formula & method & density [g/cm³] \\
\hline
Na3AlP2 (orthorhombic) & experiment & 1.94 \\
TiB2 (hexagonal, hP3) & experiment & 4.5 \\
Ca3Be2Si3O10(OH)2 (aminoffite, calculated from X-ray cell) & experiment & 2.9 \\
Lu & experiment & 9.843 \\
AlRb(SO4)2(H2O)12 (Pa-3, 298 K) & experiment & 1.867 \\
Pu (α, 298 K) & experiment & 19.737 \\
Cu(UO2)(OH)4 (P-1, vandenbrandeite, calculated from X-ray cell) & experiment & 5.26 \\
CaNaAlSi2O7 (P-421m, melilite) & experiment & 2.912 \\